composition	bond length (measured) [Å]
BaLiF3 (perovskite, for Ba-F)	2.82
CaSO4(H2O)2 (hydrogen bond with O...O 2.82 A, for O-H)	0.981
OsSe2 (Pa-3, pyrite type, for Os-Se)	2.478
LaTe (Fm-3m, rock-salt, for La-Te)	3.218
CaNb2O6 (Pbcn, orthorhombic, shortest of several, for Ca-O)	2.319
YbFe2O4 (R-3m, YbFe2O4 type, shortest Fe-O, to apical O(1), for Fe-O)	1.944
Be(BH4)2 (average metal-boron distance, trigonally coordinated Be, for Be-B)	1.97
RbMnF4 (short axial bond, first Mn site, for Mn-F, 9.6 K)	1.802
ZnMn3O7(H2O)3 (R-3, chalcophanite, average over coordination shell, for Zn-O)	2.104
Ca4Si6O15(OH)2(H2O)5 (anomalous 11 A tobermorite, MDO2 polytype, average over Ca-O polyhedra, refined structure, for Ca-O)	2.459
Fe2SiO4 (Pnma, olivine type, T-O(2) bond of tetrahedron, for Si-O)	1.653
SiC (F-43m, zincblende, for Si-C)	1.89